Laboratory data

compound & method & refractive index \\
\hline
LiClO3 (at 589 nm, least principal value) & experiment & 1.63 \\
Sb2O3 (film, at 550 nm) & experiment & 2.05 \\